Values from experiment

As measured, Ba (Im-3m, bcc, 293 K) is found to have a longitudinal speed of sound of 2240 m/s. As measured, O2 (polycrystal, β, 43 K) is found to have a longitudinal speed of sound of 1660 m/s. Zn4Si2O7(OH)2(H2O) (hemimorphite, near b-c plane; along = direction cosines, along [0.023,-0.870,0.493], 298 K) was studied experimentally, and its longitudinal speed of sound equals 5950 m/s. SiO2 (P3221, quartz) was studied experimentally, and its longitudinal speed of sound equals 5760 m/s.